- Cu (fcc): work function (measured) 4.6 eV
- Ba (relatively uncertain value): work function (measured) 2.7 eV
- Tm: work function (measured) 3.12 eV
- Mg: work function (measured) 3.66 eV
- Ti (approximate mid-value of reported values): work function (measured) 4.3 eV
- W ((100) face): work function (measured) 4.53 eV
- Ba (average of reported values): work function (measured) 2.51 eV
- Mg: work function (measured) 3.7 eV
- Sr (polycrystal, flagged as not well substantiated): work function (measured) 2.59 eV
- Si (highest value over a doping series): work function (measured) 4.92 eV
- C (W0 in W = W0 + alpha T, extrapolated to 0 K): work function (measured) 4.4 eV
- W ((110) face, measured with Sr atomic beam, hot surface): work function (measured) 5.44 eV
- W ((114) face): work function (measured) 4.42 eV
- Ta: work function (measured) 4.12 eV
- W: work function (measured) 4.64 eV
- Sc2O3 (bixbyite): work function (measured) 4 eV